CuSO4(H2O) (monoclinic, 298 K) was studied experimentally, and its formation enthalpy equals -1083 kJ/mol.
As measured, Ca2Al2SiO7(H2O)8 (AFm, 298 K) is found to have a formation enthalpy of -6360 kJ/mol.
TiO2 (298 K) was studied experimentally, and its formation enthalpy equals -944.7 kJ/mol.
CsBO2 was studied experimentally, and its formation enthalpy equals -966 kJ/mol.
As measured, KAlSi2O6 (leucite, 298 K) is found to have a formation enthalpy of -3012 kJ/mol.
Ba3Al2O6 (298 K) was studied experimentally, and its formation enthalpy equals -3522.5 kJ/mol.
As measured, CrNH4(SO4)2(H2O)12 (cubic) is found to have a formation enthalpy of -5562 kJ/mol.
GaF3 was studied experimentally, and its formation enthalpy equals -1164 kJ/mol.
SnSe (298 K) was studied experimentally, and its formation enthalpy equals -94.1 kJ/mol.
BeCl2 (α, 298 K) was studied experimentally, and its formation enthalpy equals -490.4 kJ/mol.
As measured, FeBr3(NH3)6 (298 K) is found to have a formation enthalpy of -824.7 kJ/mol.
As measured, PuCl3 is found to have a formation enthalpy of -955.6 kJ/mol.